When SrBi4Ti4O15 (ceramic, orthorhombic, four-layer bismuth layer structure) is measured, the unit cell is a = 5.432 Å, b = 5.437 Å, c = 40.955 Å. When GdH2 (Fm-3m, β (fluorite), 300 K) is measured, the unit cell is a = 5.302 Å. Researchers measured Li3Sb17S27 (triclinic pavonite homologue N=4) and found that its unit cell is a = 4.09 Å, b = 6.68 Å, c = 14.7 Å. Researchers measured Zr(PO3)4 (orthorhombic Pca21) and found that its unit cell is a = 20.504 Å, b = 9.758 Å, c = 8.49 Å. Researchers measured KCe2(SO4)4 and found that its unit cell is a = 11.734 Å, b = 15.695 Å, c = 9.268 Å. When CeO1.1F0.9 (Fm-3m, cubic fluorite) is measured, the unit cell is a = 5.68 Å. Researchers measured ZnO (P63mc, wurtzite, 298 K) and found that its unit cell is a = 3.252 Å, c = 5.213 Å. When NaB(OH)4(H2O)2 is measured, the unit cell is a = 6.126 Å, b = 8.189 Å, c = 6.068 Å. Researchers measured YbMn0.95Cr0.05O3 (hexagonal) and found that its unit cell is a = 6.05 Å, c = 11.34 Å. When BaTiO3 (Pm-3m, cubic perovskite, just above 120 C) is measured, the unit cell is a = 4.01 Å. When YClH2 (R-3m) is measured, the unit cell is a = 3.712 Å, c = 29.346 Å. When Lu4NiB13 (P4/mnc, 298 K) is measured, the unit cell is a = 7.151 Å, c = 7.356 Å. When K0.31WO3 (powder, hexagonal tungsten bronze) is measured, the unit cell is a = 7.37 Å, c = 7.54 Å. When YbNi5 (P6/mmm, D2d) is measured, the unit cell is a = 4.842 Å, c = 3.959 Å. Researchers measured SmTe3 (NdTe3 type) and found that its unit cell is a = 4.335 Å, b = 25.65 Å, c = 4.335 Å. When LaOF (P4/nmm, γ, tetragonal PbFCl type) is measured, the unit cell is a = 4.091 Å, c = 5.837 Å.